Reported measurements

composition & method & diffusion prefactor D0 [cm²/s] \\
\hline
Pr (for Cu, 1090 to 1190 K) & experiment & 0.057 \\
U (γ, for U, 1050 to 1300 K) & experiment & 0.002 \\
Ti (polycrystal, β, second of two Arrhenius terms, for Nb, 1273 to 1873 K) & experiment & 20 \\
Pd (dilute hydrogen, for H, 533 to 913 K) & experiment & 0.00294 \\